| compound | magnetic order, experimental |
|---|---|
| Ca3Fe2(Fe1.5V1.5)O12 (Ia-3d, ceramic, garnet) | ferrimagnetic |
| Gd1.5Y1.5Fe5O12 (garnet) | ferrimagnetic |
| Tb0.75Nd0.25 (P63/mmc, hcp, hcp phase formed martensitically below 30 K) | ferromagnetic |
| TmMnO3 (P63cm, hexagonal) | antiferromagnetic |
| CeSi1.8 | ferromagnetic |
| TmMnO3 (perovskite, E-type, with additional alternating spin canting along c) | antiferromagnetic |
| Fe (α (ferrite, bcc)) | ferromagnetic |
| Cr (incommensurate linear spin density wave, longitudinal below 123.5 K) | antiferromagnetic |
| U(Co0.75Cu0.25)2Ge2 (I4/mmm, ThCr2Si2 type) | antiferromagnetic |
| NaMnF3 (G-type) | antiferromagnetic |
| NdCr2Al20 (Fd-3m, CeCr2Al20 type) | ferromagnetic |
| RbCo2Se2 (I4/mmm, ThCr2Si2 type) | ferromagnetic |
| FeO (fcc cation lattice) | antiferromagnetic |
| Mn3GaC (antiperovskite, ground state below about 150 K; ferromagnetic between about 150 and 250 K) | antiferromagnetic |
| CoF2 (P42/mnm, rutile, spins along tetragonal axis) | antiferromagnetic |
| Na2IrO3 | antiferromagnetic |
| CrO2 (P42/mnm, rutile, metallic) | ferromagnetic |
| V2O3 (AFI) | antiferromagnetic |
| Li0.5Fe2.5O4 (spinel) | ferrimagnetic |
| TbFe2Ge2 (I4/mmm, ThCr2Si2 type) | antiferromagnetic |
| Cu2MnSn (Heusler) | ferromagnetic |
| DyRh2Si2 (4.2 K) | antiferromagnetic |
| Pr2Fe17 (collinear) | ferromagnetic |
| Gd0.6Y0.4 | ferromagnetic |